Experimental results

Pb11Sb13S32 (disulfodadsonite, triclinic, X-ray density) by measurement -> density 5.898 g/cm³